Reported measurements

K2OsO2Cl4 was studied experimentally, and its unit cell equals a = 7 Å, c = 8.77 Å. Li5Fe7Ge8 (hexagonal) was studied experimentally, and its unit cell equals a = 8.74 Å, c = 8.03 Å. As measured, ErBa2Cu3O6.82 (orthorhombic 123) is found to have a unit cell of a = 3.81 Å, b = 3.88 Å, c = 11.66 Å. PbAgSb3S6 (andorite) was studied experimentally, and its unit cell equals a = 12.99 Å, b = 19.15 Å, c = 4.3 Å.